Experimental results

formula, source, unit cell
Cs2CoCl4, experimental, "a = 9.74 Å, b = 7.39 Å, c = 12.97 Å"
"NiP2 (PdP2 type, 298 K)", experimental, "a = 6.366 Å, b = 5.615 Å, c = 6.072 Å"
"KHo2Fe4As4O2 (I4/mmm, 12442)", experimental, "a = 3.866 Å, c = 30.597 Å"
TbH2 (cubic), experimental, a = 5.246 Å
"InAs (F-43m, B3)", experimental, a = 6.062 Å
CaIn2(PO4)2(HPO4), experimental, "a = 6.571 Å, b = 20.237 Å, c = 6.657 Å"
"Fe2Sc (P63/mmc, MgZn2 type, low-temperature phase)", experimental, c = 8.038 Å
Hg2P2Se6 (monoclinic), experimental, b = 11.52 Å
CaMn2O4 (marokite), experimental, "a = 9.71 Å, b = 10.03 Å, c = 3.16 Å"
"CoPSe (Pa-3, pyrite-type derivative, high-pressure modification, 298 K)", experimental, a = 5.63 Å
LuNiGe3 (SmNiGe3 type), experimental, "a = 21.305 Å, b = 3.932 Å, c = 3.983 Å"
"Pr9O16 (triclinic, fluorite-related subcell)", experimental, "a = 5.478 Å, b = 5.482 Å, c = 5.496 Å"
"Ba0.60Ge2.80Ga1.20O8 (hollandite, tetragonal)", experimental, "a = 9.795 Å, c = 2.958 Å"
"Sr(Zn0.33Nb0.67)O3 (P-3m1, hexagonal ordered Ba(Sr0.33Ta0.67)O3 type)", experimental, "a = 5.66 Å, c = 6.95 Å"
Ag2.79Ba6Sn4.30S16 (cubic), experimental, a = 14.743 Å
Eu2O3 (B-type), experimental, "a = 14.12 Å, b = 3.6 Å, c = 8.801 Å"
K4(UO2)(CO3)3, experimental, b = 9.202 Å
"Fe2P (P-62m, C22)", experimental, "a = 5.864 Å, c = 3.46 Å"
"Lu5Si3 (P63/mcm, Mn5Si3 type)", experimental, a = 8.241 Å
"(NH4)2MnCl4(H2O)2 (P42/mnm, K2CuCl4(H2O)2 type, tetragonal)", experimental, c = 8.262 Å
"Bi4Ti3O12 (powder, orthorhombic, calcined at 800 C)", experimental, "a = 5.407 Å, b = 5.443 Å, c = 32.817 Å"
BaAl2(PO4)2(OH)2 (jagowerite), experimental, "a = 6.049 Å, b = 6.964 Å, c = 4.971 Å"
"Cu(UO2)2(AsO4)2(H2O)8 (metazeunerite, water content given as 5-8 H2O)", experimental, "a = 7.13 Å, c = 8.83 Å"
"AlPO4 (cubic, 478 K)", experimental, a = 7.195 Å